Measurements on Se (293 K) yield a density of 4.8 g/cm³.

Measurements on Li2ZnGe (P-3m1, low-temperature β, Li2ZnSi type, X-ray density) yield a density of 3.8 g/cm³.

Measurements on Si (298 K) yield a density of 2.3 g/cm³.

Measurements on Ag3SbS3 (P21/c, pyrostilpnite) yield a density of 6 g/cm³.

Measurements on SrTiO3 (cubic, synthetic) yield a density of 5.1 g/cm³.

By experiment, one obtains for Na (Im-3m, bcc, 293 K) a density of 0.97 g/cm³.

By experiment, one obtains for PbSn4S5 (montesite, natural, massive; species status uncertain) a density of 5.7 g/cm³.

By experiment, one obtains for Pb2Cu(AsO4)(SO4)(OH) (P21/m, arsentsumebite, measured specific gravity) a density of 6.5 g/cm³.

Measurements on Ir (293 K) yield a density of 22 g/cm³.

By experiment, one obtains for V4AlC2.67 (413 MAX phase, theoretical density from lattice parameters) a density of 5.2 g/cm³.

By experiment, one obtains for SiO2 (amorphous, film, wet thermal oxide) a density of 2.2 g/cm³.

Measurements on Zn(PO3)2 (amorphous, melt-quenched glass) yield a density of 2.9 g/cm³.

By experiment, one obtains for HfH2 (tetragonal, 298 K) a density of 11 g/cm³.

By experiment, one obtains for Na2(Si3Al2)O10(H2O)2 (natrolite) a density of 2.3 g/cm³.

Measurements on Mg3Pb3TeP2O14 (polycrystal, trigonal, calculated from X-ray cell) yield a density of 5.8 g/cm³.

Measurements on As2S2 (realgar) yield a density of 3.5 g/cm³.

Measurements on Na6FeAl4Si8O26 (C2/m, naujakasite) yield a density of 2.6 g/cm³.

Measurements on Na4P2O6(H2O)10 (monoclinic) yield a density of 1.8 g/cm³.

Measurements on Pb0.96Mn0.04Se (Fm-3m, NaCl type) yield a density of 8.2 g/cm³.

By experiment, one obtains for CrI3 (P3112) a density of 5.4 g/cm³.

Measurements on Th(NO3)4(H2O)5 (Fdd2, orthorhombic) yield a density of 2.8 g/cm³.

By experiment, one obtains for MgSiO3 (P21/c, clinoenstatite, theoretical density) a density of 3.2 g/cm³.

Measurements on Li (bcc, theoretical density from unit cell, 298 K) yield a density of 0.53 g/cm³.

By experiment, one obtains for Nb5Si3 (I4/mcm, α, Cr5B3 type) a density of 7.1 g/cm³.